- WSe2 (monolayer, 4f7/2, undoped, for W): core-level binding energy (lab-measured) 33 eV
- FeSO4 (2p, species in wear transfer film, C 1s at 284.8 eV, for Fe): core-level binding energy (lab-measured) 712.1 eV
- La0.50Sr0.50CrO3 (1s, C 1s at 284.8 eV, for O): core-level binding energy (lab-measured) 530.2 eV
- Zr (3d5/2, clean metal, for Zr): core-level binding energy (lab-measured) 179 eV
- Ag (3d5/2, calibration reference, for Ag): core-level binding energy (lab-measured) 368.21 eV
- NiSO4 (2p, C 1s = 285.0 eV reference, for S): core-level binding energy (lab-measured) 169.4 eV
- Gd2O3 (5s, for Gd): core-level binding energy (lab-measured) 36 eV
- SrO (O 1s, for O): core-level binding energy (lab-measured) 529 eV
- CsBr (3p1/2, for Br): core-level binding energy (lab-measured) 187.6 eV
- MnS (Fm-3m, α, 3s, mean of split components, for Mn): core-level binding energy (lab-measured) 86.1 eV
- ZnS (F-43m, powder, sphalerite, 2p1/2, purified natural mineral, for S): core-level binding energy (lab-measured) 163.1 eV
- Ag (M4 (3d3/2), for Ag): core-level binding energy (lab-measured) 373 eV